Experimental results

When Nb5Si3 (I4/mcm, α, tetragonal, Cr5B3 type) is measured, the unit cell is a = 6.57 Å, c = 11.884 Å.